Laboratory data

N2 (β, 39 K) by measurement -> density 995 kg/m³
Cu (99.95% purity) by measurement -> density 8940 kg/m³
Fe (standard conditions) by measurement -> density 7870 kg/m³
AlOOH (Pnma, diaspore, α, 298 K) by measurement -> density 3400 kg/m³
(ZrO2)0.845(Y2O3)0.155 (cubic) by measurement -> density 5870 kg/m³
TiO2 (P42/mnm, rutile, 300 K) by measurement -> density 4160 kg/m³
ZnS (hexagonal 6mm) by measurement -> density 3980 kg/m³
Be (polycrystal, extruded structural-grade beryllium) by measurement -> density 1850 kg/m³
TiSi2 (orthorhombic) by measurement -> density 4040 kg/m³
La (298 K) by measurement -> density 6140 kg/m³
NaAlSi3O8 (albite, 298 K) by measurement -> density 2630 kg/m³
Zn2Ho8(SiO4)6O2 (P63/m) by measurement -> density 6560 kg/m³